Experimental results

- Bi0.64Sb1.36Te3 (film, 6 nm thick film, uncertainty 0.10 eV, scanning tunnelling spectroscopy): band gap (measured) 0.15 eV
- Al2O3 (R-3c, sapphire, 298 K): band gap (measured) 9.5 eV
- Na0.5Bi1.5O2Cl: band gap (measured) 3.04 eV
- PbTe (Fm-3m, rocksalt, indirect, 300 K): band gap (measured) 0.29 eV